Measured properties

[measured] Pb(NbO3)2 (ceramic, 298 K): Young's modulus = 35 GPa
[measured] Pd0.9527Ru0.0473 (annealed): Young's modulus = 148 GPa
[measured] V (Im-3m, bcc, 673 K): Young's modulus = 123 GPa
[measured] C (monolayer, graphene, free-standing monolayer membrane, in the basal plane): Young's modulus = 1000 GPa
[measured] SiC: Young's modulus = 415 GPa
[measured] WC (sintered hardmetal without binder): Young's modulus = 707 GPa
[measured] Re (hcp, 1366 K): Young's modulus = 345 GPa
[measured] As0.2Se0.8 (amorphous): Young's modulus = 13 GPa
[measured] C60 (Fm-3m, polycrystal, fcc, 293 K): Young's modulus = 10.93 GPa
[measured] Sc: Young's modulus = 74 GPa
[measured] Cu (oxygen-free, as rolled): Young's modulus = 121 GPa
[measured] Be (polycrystal, commercial grade I-70): Young's modulus = 303 GPa
[measured] Al (polycrystal, rolled): Young's modulus = 67.67 GPa
[measured] BeO (ceramic): Young's modulus = 320 GPa
[measured] Mg80Y10Cu10 (amorphous): Young's modulus = 46 GPa
[measured] ZrO2 (approximate): Young's modulus = 210 GPa